- K2S3O6 (Pnam setting): unit cell (lab-measured) a = 9.79 Å, b = 13.69 Å, c = 5.74 Å
- GaCl3 (triclinic): unit cell (lab-measured) a = 6.94 Å, b = 6.84 Å, c = 6.82 Å
- Mg0.3Mn0.7Fe2O4: unit cell (lab-measured) a = 8.45 Å
- Na3Zr2Si2PO12 (NASICON, monoclinic): unit cell (lab-measured) a = 15.62 Å, b = 9.03 Å, c = 9.21 Å
- Ba2ZnOsO6 (Fm-3m, double perovskite): unit cell (lab-measured) a = 8.1 Å
- Ta2N (hP3): unit cell (lab-measured) a = 3.05 Å
- LiCo0.5Ti1.5O4 (spinel, with cation-ordering superstructure): unit cell (lab-measured) a = 8.36 Å
- Al5FeSi (monoclinic): unit cell (lab-measured) a = 6.12 Å, b = 6.12 Å
- Ag3NSeO3 (R3c, α): unit cell (lab-measured) a = 8.46 Å, c = 11.37 Å
- Lu2CoMnO6 (double perovskite): unit cell (lab-measured) a = 5.16 Å, b = 5.55 Å, c = 7.42 Å
- CaNaPO4 (high-temperature hexagonal or trigonal form, 1173 K): unit cell (lab-measured) a = 5.36 Å, c = 7.33 Å
- LuRh (Pm-3m, CsCl type, 298 K): unit cell (lab-measured) a = 3.33 Å
- Rb2FeF4 (tetragonal): unit cell (lab-measured) a = 4.2 Å
- GaO(OH) (powder, α, diaspore type, deuterated sample (GaOOD), 298 K): unit cell (lab-measured) a = 4.52 Å, b = 9.78 Å, c = 2.97 Å
- Se (gray (hexagonal)): unit cell (lab-measured) a = 4.36 Å, c = 4.95 Å
- ZnAl2Te4 (defect chalcopyrite or defect stannite, 298 K): unit cell (lab-measured) a = 5.9 Å, c = 12 Å